[measured] BaSO4 (298 K): formation enthalpy = -1420 kJ/mol